## Fe0.512Ni0.488 (nominal 50 wt% Ni, annealed)
Lab-measured results
saturation magnetisation: 1.6 T